Laboratory data

## (NH4)0.5Co1.25(H2O)2(BP2O8)(H2O)0.5 (hexagonal)
Measured results
unit cell: a = 9.491 Å, c = 15.582 Å

## Ag2Se (high-naumannite (cubic), 443 K)
Measured results
unit cell: a = 4.993 Å

## Pr (P63/mmc, hcp-4 (dhcp), 298 K)
Measured results
unit cell: a = 3.684 Å

## Hg4GeS6 (low-temperature monoclinic)
Measured results
unit cell: a = 12.345 Å

## In2O3 (film, cubic, Mo-doped, 1 at.% Mo/In in solution)
Measured results
unit cell: a = 10.125 Å

## Ce (hcp)
Measured results
unit cell: a = 3.657 Å

## NH4ReO4 (I41/a, scheelite)
Measured results
unit cell: a = 5.88 Å, c = 12.98 Å

## Ga2InPS3 (polycrystal, cubic)
Measured results
unit cell: a = 5.371 Å

## CeCO3F (bastnäsite)
Measured results
unit cell: a = 7.16 Å, c = 9.78 Å

## RuS2 (Pa-3, pyrite)
Measured results
unit cell: a = 5.58 Å

## Li2MoO3 (α, cubic)
Measured results
unit cell: a = 8.3 Å

## Nb2AlC (211 MAX phase)
Measured results
unit cell: a = 3.1 Å, c = 13.8 Å

## Nd2Te5 (Nd2Te5 type)
Measured results
unit cell: b = 44.1 Å

## Cr5S6 (P-31c, hexagonal)
Measured results
unit cell: a = 5.982 Å, c = 11.509 Å

## CePaO4 (fluorite type)
Measured results
unit cell: a = 5.455 Å

## NiAs (P63/mmc, NiAs type)
Measured results
unit cell: a = 3.619 Å, c = 5.049 Å

## UNi4.75Co0.25 (F-43m, AuBe5 type)
Measured results
unit cell: a = 6.786 Å

## YB28.5C4 (R-3m, 15R)
Measured results
unit cell: a = 5.646 Å, c = 56.887 Å

## AgBiS2 (high-temperature phase)
Measured results
unit cell: a = 5.648 Å

## K0.2(NH4)0.8H2PO4 (288 to 298 K)
Measured results
unit cell: a = 7.48 Å, c = 7.39 Å

## Pb2Bi2S5 (cosalite)
Measured results
unit cell: a = 19.098 Å, b = 23.89 Å, c = 4.057 Å

## ScMnSi (P-62m, Fe2P type)
Measured results
unit cell: a = 6.551 Å, c = 3.861 Å

## Ba3Cu1.6Mn0.4Fe24O41 (P63/mmc, ceramic, Z-type hexaferrite, 298 K)
Measured results
unit cell: a = 5.87 Å, c = 52.16 Å

## Ge2Sb2Te5 (trigonal)
Measured results
unit cell: a = 4.224 Å